Q: What density has been measured for Ca (Fm-3m, α, fcc, 293 K)?
A: 1.537 g/cm³.

Q: What density has been measured for GaP (cubic, 300 K)?
A: 4.1297 g/cm³.

Q: What density has been measured for Mg6Cr2(OH)16CO3(H2O)4 (stichtite)?
A: 2.161 g/cm³.

Task: give the experimental result for (ZrO2)0.92(Y2O3)0.08.
Answer: density 5.9919 g/cm³

Task: give the experimental result for HgS.
Answer: density 7.72 g/cm³

Task: give the experimental result for TaC (theoretical density).
Answer: density 14.5 g/cm³

Q: What density has been measured for CuFeS2 (tetragonal)?
A: 4.18 g/cm³.

Q: What density has been measured for Be3Al2Si6O18 (P6/mcc, beryl, emerald variety, from specific gravity)?
A: 2.71 g/cm³.

Task: give the experimental result for Mg3As2 (Mn2O3 type).
Answer: density 3.148 g/cm³

Task: give the experimental result for B2F4 (P21/c, monoclinic, calculated from crystal structure).
Answer: density 1.92 g/cm³

Q: What density has been measured for Nd2S3 (cubic, theoretical density)?
A: 5.34 g/cm³.

Task: give the experimental result for Ca2MgSi2O7 (P-421m, akermanite).
Answer: density 2.944 g/cm³